Values from experiment

In the laboratory, Ti2AlC (211 MAX phase, for Ti-C, 400 K) shows a bond length of 2.1 Å. According to lab measurements, Er2FeC4 (Ibam, powder, for C-C) has a bond length of 1.3 Å. According to lab measurements, Lu (to 6 neighbours in same close-packed layer, for Lu-Lu, 298 K) has a bond length of 3.5 Å. In the laboratory, MgSO4(H2O)4 (water-sulfate bond with O...O 2.83 A, angle 163 deg, for O-H) shows a bond length of 0.96 Å. In the laboratory, Nb3Br8 (β, within Nb3 cluster, for Nb-Nb) shows a bond length of 2.9 Å. According to lab measurements, NiO (mean M-X distance, for Ni-O) has a bond length of 2.1 Å. In the laboratory, Ca (Fm-3m, α, fcc, for Ca-Ca, 298 K) shows a bond length of 3.9 Å. According to lab measurements, Al2FeO4 (Fd-3m, spinel, for Al-O) has a bond length of 1.9 Å.